Task: give the experimental result for Ca1.805Al2.183Fe0.959Ti0.012Mg0.018Si3.017O12(OH) (at 589 nm, epidote, natural, least principal value).
Answer: refractive index 1.74

Q: What refractive index has been measured for Y2(SO4)3(H2O)8 (at 589 nm, greatest principal value)?
A: 1.5755.

Q: What refractive index has been measured for C (at 550 nm, graphite)?
A: 2.675.

Task: give the experimental result for Mg(UO2)2(AsO4)2(H2O)10 (P42/n, at 589 nm, novacekite II, natural, anomalously biaxial, middle principal value).
Answer: refractive index 1.637

Task: give the experimental result for LiNbO3 (at 633 nm, in the basal plane).
Answer: refractive index 2.26

Task: give the experimental result for YVO4 (at 1300 nm, along c).
Answer: refractive index 2.1554

Task: give the experimental result for H2Ca5(AsO4)4(H2O)5 (at 589 nm, middle principal value).
Answer: refractive index 1.614

Task: give the experimental result for KH2PO4 (tetragonal paraelectric phase, in the basal plane).
Answer: refractive index 1.5095

Task: give the experimental result for CdS (at 619.9 nm, uniaxial (hexagonal) crystal, in the basal plane).
Answer: refractive index 2.49

Q: What refractive index has been measured for (CaSO4)3(Na2SO4)5(H2O)6 (at 589 nm, hydroglauberite, alpha' as observed on grains, least principal value)?
A: 1.488.

Task: give the experimental result for Pb2(CO3)Cl2 (at 589 nm, phosgenite, along c).
Answer: refractive index 2.1446

Q: What refractive index has been measured for Ge2Sb2Te5 (amorphous, film, at 780 nm, 298 K)?
A: 3.9.